Reported measurements

## YBa2Cu3O7 (film, orthorhombic, oxygen-annealed 200 A film on MgO)
Measured results
superconducting temperature: 92 K